[measured] ZnTe (light holes, 45 to 65 K): hole mass = 0.154 m_e
[measured] GaN (P63mc, wurtzite, single value): hole mass = 0.54 m_e
[measured] PbS (lightly doped, 300 K): hole mass = 0.25 m_e
[measured] InP (mean effective mass): hole mass = 0.64 m_e
[measured] Ge (Fd-3m, diamond, near k = 0 along [111], light holes): hole mass = 0.043 m_e
[measured] HgI2 (polaron mass, at 5 K or lower, along c, 5 K): hole mass = 1.55 m_e
[measured] GaP (lightly doped, 300 K): hole mass = 0.5 m_e
[measured] InSb: hole mass = 0.39 m_e
[measured] CuCl (from emission band temperature shift): hole mass = 2.01 m_e
[measured] Sn (gray tin, Gamma8 band): hole mass = 0.195 m_e
[measured] GaAs (F-43m, zincblende, parallel to [111], heavy holes, 10 K): hole mass = 0.75 m_e
[measured] GaN (P63mc, wurtzite, heavy hole, in the basal plane): hole mass = 0.42 m_e
[measured] InAs0.52Sb0.48 (polycrystal, 3.6e+16 carriers per cm³, n-type sample, heavy holes, 300 K): hole mass = 0.5 m_e
[measured] GaAs (F-43m, zincblende, 300 K): hole mass = 0.4 m_e
[measured] PbTe (L valleys [111], band curvature mass, transverse, 298 K): hole mass = 0.02 m_e
[measured] AlSb (F-43m, sphalerite): hole mass = 0.39 m_e
[measured] GaAs (averaged curvature mass, heavy holes, 300 K): hole mass = 0.5 m_e
[measured] Ge (light holes, 4 K): hole mass = 0.043 m_e
[measured] GaP (along [111], light holes): hole mass = 0.17 m_e
[measured] InAs (F-43m, zincblende, heavy holes, 4 K): hole mass = 0.37 m_e
[measured] Sb2Te3 (p-type, one type of hole, along c): hole mass = 0.59 m_e
[measured] PbSe (300 K): hole mass = 0.34 m_e
[measured] Bi2Te3 (longitudinal, 298 K): hole mass = 0.207 m_e
[measured] In2Te3 (α, 556 K): hole mass = 1.2 m_e